- Pb5SeO8 (monoclinic): unit cell (experimental) a = 14.7 Å, b = 11.77 Å, c = 11.63 Å
- CaZrO3 (orthorhombic perovskite type): unit cell (experimental) a = 5.59 Å, b = 8.01 Å, c = 5.76 Å
- InP (F-43m, zincblende, 298 K): unit cell (experimental) a = 5.9 Å
- InN: unit cell (experimental) a = 3.53 Å, c = 5.69 Å
- Sm2TeO6 (hexagonal): unit cell (experimental) a = 10.64 Å, c = 10.1 Å
- CdO (298 K): unit cell (experimental) a = 4.69 Å
- Ca(UO2)3(CO3)2O2(H2O)6 (fontanite, indexed as orthorhombic, a and c swapped relative to P21/n cell): unit cell (experimental) a = 15.34 Å, c = 6.93 Å
- TaS2 (P63/mmc, 2H): unit cell (experimental) a = 3.34 Å
- Li10GeP2S12 (tetragonal, 100 K): unit cell (experimental) a = 8.65 Å, c = 12.58 Å
- TiCl4: unit cell (experimental) a = 9.7 Å, b = 6.48 Å, c = 9.75 Å
- ThNi (ThNi type): unit cell (experimental) a = 14.51 Å, b = 4.31 Å, c = 5.73 Å
- CuTi2 (face-centred tetragonal): unit cell (experimental) a = 4.16 Å, c = 3.61 Å